Laboratory data

formula, source, bond length [Å]
"MnTiO3 (R-3, ilmenite, shorter of two Mn-O distances, for Mn-O)", experimental, 2.1